Laboratory data

formula, source, Young's modulus [GPa]
"SiC (ceramic, hot-pressed, typical value)", measured, 430
ZrN (ceramic), measured, 320
"Nb3Sn (Pm-3n, polycrystal, A15, doped with 4 at.% Ta, 300 K)", measured, 119
"Re (hexagonal, 298 K)", measured, 461.6